Values from experiment

Experiments find that PdP2 has a density of 5.638 g/cm³.